Measured properties

Experiment gives ZrO2 (P21/c, monoclinic, direct) a band gap of 5.16 eV.
Experiment gives Si (undoped, 298 K) a band gap of 1.12 eV.